Measured properties

Measurements on CrCl3 (298 K) yield a heat capacity of 92 J/(mol K). By experiment, one obtains for B2O3 (crystalline, 298.15 K) a heat capacity of 62.593 J/(mol K). By experiment, one obtains for Si (298 K) a heat capacity of 20.71 J/(mol K). Measurements on Pt yield a heat capacity of 25.95 J/(mol K). By experiment, one obtains for MnO2 (P42/mnm, rutile, 298 K) a heat capacity of 54.02 J/(mol K). By experiment, one obtains for RbF (Fm-3m, rock-salt, 298 K) a heat capacity of 50.67 J/(mol K). Measurements on UO3 (298 K) yield a heat capacity of 81.67 J/(mol K). Measurements on Ni (298 K) yield a heat capacity of 26.8 J/(mol K). Measurements on Cu (mean over 0-100 C, 273 to 373 K) yield a heat capacity of 25 J/(mol K). Measurements on PbO (litharge, 293 K) yield a heat capacity of 48.6 J/(mol K). Measurements on Cd (293 K) yield a heat capacity of 26.16 J/(mol K). By experiment, one obtains for Fe a heat capacity of 25.5 J/(mol K).